Values from experiment

formula, source, magnetic order
EuNi2As2, measured, antiferromagnetic
Mn2P (hexagonal), measured, antiferromagnetic